compound, source, transverse speed of sound [m/s]
La, measured, 1540
Pb, measured, 750
"Ge (amorphous, film, electron-beam evaporated in UHV)", measured, 2360
Sn (polycrystal), measured, 1600
Si (average value), measured, 5420
"LiNbO3 (R3c, along a)", measured, 4800
SiC (ceramic), measured, 7750
"Bi0.96Pb0.04CuSe0.9Te0.1O (polycrystal, sample density 8.16 g/cm3, 300 K)", measured, 1922